Measured properties

formula & method & density [g/cm³] \\
\hline
Na2Si2O5 (P21/c, natrosilite (β), measured specific gravity) & experiment & 2.5 \\
FeAl3.25 & experiment & 3.8 \\
MgAl2O4 (ceramic, spinel, listed as bulk density) & experiment & 3.5 \\
NiSO3(H2O)6 (P4/nbm, tetragonal) & experiment & 1.8 \\